Reported measurements

In the laboratory, Y3Fe5O12 shows a density of 5.172 g/cm³.
In the laboratory, Cu (polycrystal, 99.99% oxygen-free copper, as-manufactured rod, 293 K) shows a density of 8.9 g/cm³.
According to lab measurements, AlAsO4(H2O)2 (Pbca, mansfieldite, calculated from X-ray cell) has a density of 3.126 g/cm³.
In the laboratory, Sn (white, 293 K) shows a density of 7.26 g/cm³.